Gap
- NaSb: 0.82 eV
- Na8Eu2(Ge2S6)2: 2.15 eV